Reported measurements

Experiments find that Sr0.5Ba0.5Nb2O6 (constant stress (unclamped), along polar axis, along c) has a static permittivity of 400.
Experiments find that Y2Ba0.7Sr0.3ZnO5 (at 10.8 GHz) has a static permittivity of 16.7.
Experiments find that SrTiO3 (film, at 1 MHz, zero bias, films over 100 nm thick on CeO2-buffered sapphire, approximate, 300 K) has a static permittivity of 350.
Experiments find that AgI (F-43m, zinc blende) has a static permittivity of 7.
Experiments find that Ba36Ca2Y15Ta19O108 (ceramic, at 9.56 GHz) has a static permittivity of 30.4.
Experiment gives Be3Al2Si6O18 (P6/mcc, beryl, at 10 kHz, in the basal plane, 293 K) a static permittivity of 7.02.
Experiment gives MoO3 (298 K) a static permittivity of 35.
Experiment gives InP (300 K) a static permittivity of 12.35.